Experimental results

| composition | piezoelectric coefficient d33 [pC/N], lab-measured |
|---|---|
| PbFe0.5Nb0.5O3 (ceramic, perovskite, sintered, 94-96% dense) | 250 |
| Ag3SbS3 (R3c, pyrargyrite) | 62.2 |
| Ba0.9Ca0.1Ti0.85Zr0.15O3 (ceramic) | 540 |
| Ba0.85Ca0.15Ti0.9Zr0.1O3 (ceramic, textured ceramic, 70% texture, along [001]) | 462 |
| CdS (P63mc, wurtzite) | 10.3 |
| CaBi4Ti4O15 (ceramic, Aurivillius bismuth-layered, conventionally prepared) | 7 |
| PbTiO3 | 58 |
| Ba0.96Ca0.04Ti0.95Zr0.05O3 (ceramic) | 338 |
| Ba0.841Ca0.159Hf0.094Ti0.906O3 (ceramic, orthorhombic-tetragonal phase boundary composition) | 448 |
| K0.5Na0.5NbO3 (ceramic, well-densified) | 160 |
| Ba0.95Ca0.05TiO3 (ceramic, with Co addition) | 150 |
| Na0.44Bi0.47K0.03Ba0.06TiO3 (ceramic, tetragonal perovskite, poled, BaTiO3 added as sol, 97.05% dense, 298 K) | 105 |
| K0.5Na0.5NbO3 (ceramic, 96.2% dense, pressureless sintered) | 97 |